Laboratory data

According to lab measurements, Cu (at 619.9 nm, 298 K) has a reflectance of 91 %.

According to lab measurements, Ni (at 650 nm, polished metal) has a reflectance of 66 %.